Table 4. Forbidden gap of some solids
Material	E_g (eV)
Cs4CuSb2Cl12	1.0
Cu2Sn3S7	0.93